Zr (α, for V, 873 to 1123 K) | lab-measured | diffusion prefactor D0 1.1e-08 cm²/s
V (for O) | lab-measured | diffusion prefactor D0 0.0025 cm²/s